Reported measurements

BaVO(SiO3)2 (Ama2, suzukiite, from X-ray cell; natural, contains about 3.2% SrO) was studied experimentally, and its density equals 4.03 g/cm³.
Ca(H2PO4)2(H2O) (P-1, triclinic) was studied experimentally, and its density equals 2.23 g/cm³.
As measured, Pb5Cl(AsO4)3 (mimetite) is found to have a density of 7.25 g/cm³.
As measured, FeS2 (Pnnm, marcasite) is found to have a density of 4.85 g/cm³.
As measured, Sc(NO3)3(H2O)4 (P2/m) is found to have a density of 1.84 g/cm³.
LiClO4 (298 K) was studied experimentally, and its density equals 2.4284 g/cm³.
S (P21/c, monoclinic, S8 rings, 376 K) was studied experimentally, and its density equals 1.944 g/cm³.
As measured, PtCl4(H2O)5 (298 K) is found to have a density of 2.43 g/cm³.
As measured, Ac (given as specific gravity, 293 K) is found to have a density of 10.1 g/cm³.
ErSi2 was studied experimentally, and its density equals 7.257 g/cm³.
NaH (Fm-3m, rock salt) was studied experimentally, and its density equals 1.38 g/cm³.
FeTiO3 (ilmenite) was studied experimentally, and its density equals 4.8 g/cm³.
RbCl (Fm-3m, rock-salt) was studied experimentally, and its density equals 2.803 g/cm³.
As measured, ThO2 (thorianite, specific gravity of mineral) is found to have a density of 9.7 g/cm³.
Co3N (hexagonal close-packed) was studied experimentally, and its density equals 7.92 g/cm³.
Al2O3 (ceramic, 99% Al2O3 substrate ceramic, apparent density) was studied experimentally, and its density equals 3.9 g/cm³.